Values from experiment

compound, source, core-level binding energy [eV]
"Pt (4d3/2, for Pt)", lab-measured, 331.5
"Cu (Cu 2p3/2, for Cu)", lab-measured, 932.6
"Hf (O3, for Hf)", lab-measured, 31
"LiNi0.8Co0.1Mn0.1O2 (R-3m, powder, α-NaFeO2 type, Mn 2p3/2, Mn4+, C 1s at 284.6 eV, for Mn)", lab-measured, 641.8
"Au2S (S 2p, C 1s = 285 eV reference, for S)", lab-measured, 163.3
"W (3d3/2, for W)", lab-measured, 1871.6
"Pb0.98Ga0.02Te (Ga 2p1/2, Ga+ component, for Ga)", lab-measured, 1145.7
"As (3p3/2, relative to valence band top, for As)", lab-measured, 141.2